Task: give the experimental result for KNbO3 (mm2, eps11, unclamped, along a).
Answer: static permittivity 154

Q: What static permittivity has been measured for BaTiO3 (ceramic, tetragonal, coarse-grained, approximate)?
A: 1400.

Task: give the experimental result for Ge.
Answer: static permittivity 15.6

Task: give the experimental result for KNbO3 (orthorhombic perovskite (mm2), along a).
Answer: static permittivity 140

Task: give the experimental result for InP (298 K).
Answer: static permittivity 12.61

Q: What static permittivity has been measured for SiO2 (amorphous, film, plasma-deposited)?
A: 4.9.

Q: What static permittivity has been measured for SnO2 (10 kHz to 10 GHz, in the basal plane, 298 K)?
A: 14.

Q: What static permittivity has been measured for BaBi4Ti4O15 (orthorhombic, approximate, 298 K)?
A: 150.

Task: give the experimental result for Ba0.8Bi0.1Na0.1TiO3 (ceramic, at 1 kHz, 298 K).
Answer: static permittivity 1086

Q: What static permittivity has been measured for KNbO3 (orthorhombic mm2, constant stress (unclamped), along a)?
A: 154.

Q: What static permittivity has been measured for Pb3O4 (minium, at 400 MHz)?
A: 17.8.

Q: What static permittivity has been measured for Na2Mg(SO4)2(H2O)4 (astrakhanite)?
A: 6.5.

Q: What static permittivity has been measured for K0.4608Na0.4992Bi0.02Ag0.02Nb0.912Sb0.048Zr0.04O3 (ceramic, at 1 kHz, approximate)?
A: 2600.

Q: What static permittivity has been measured for BaTiO3 (ceramic, commercial poled ceramic, constant stress, along poling direction)?
A: 1900.

Q: What static permittivity has been measured for Ba3ZnTa2O9 (ceramic, complex perovskite, microwave frequency)?
A: 28.

Q: What static permittivity has been measured for MgGa2O4 (1 kHz to 2 MHz, along [111])?
A: 11.7.

Task: give the experimental result for K0.35Na0.65Ba2Nb5O15 (along c, 298 K).
Answer: static permittivity 47

Task: give the experimental result for SiC (alpha, wurtzite, 300 K).
Answer: static permittivity 10.2

Task: give the experimental result for H2O (ice, annealed, along c, 253 K).
Answer: static permittivity 112.3

Task: give the experimental result for SrTiO3 (Pm-3m, cubic perovskite, 298 K).
Answer: static permittivity 330

Q: What static permittivity has been measured for NaF?
A: 4.9.

Q: What static permittivity has been measured for Bi0.8Dy0.1La0.1Fe0.9Sc0.1O3 (film, rhombohedral perovskite, at 10 kHz, polycrystalline sol-gel film)?
A: 190.

Task: give the experimental result for MgAl2O4 (Fd-3m, ceramic, spinel, at 8.5 GHz, density 3.57 g/cm3).
Answer: static permittivity 8.26

Task: give the experimental result for KH2AsO4 (tetragonal, clamped, along c).
Answer: static permittivity 18

Task: give the experimental result for CdO (300 K).
Answer: static permittivity 21.9

Q: What static permittivity has been measured for GaAs (semi-insulating, resistivity 1e7 ohm cm)?
A: 12.8.

Q: What static permittivity has been measured for Bi1.5ZnNb1.5O7 (Fd-3m, ceramic, cubic pyrochlore)?
A: 150.

Q: What static permittivity has been measured for K2CrO4 (powder, at 63 MHz, powder value converted to compact solid, 291 K)?
A: 7.31.

Q: What static permittivity has been measured for Y1.5Sm0.5BaZnO5 (at microwave frequency)?
A: 16.

Q: What static permittivity has been measured for Al2O3 (ceramic, 99.5% purity, at 8.5 GHz, 298 K)?
A: 9.37.

Task: give the experimental result for LiTaO3 (clamped, along c).
Answer: static permittivity 42

Task: give the experimental result for Nb2O5 (P, along c).
Answer: static permittivity 30.6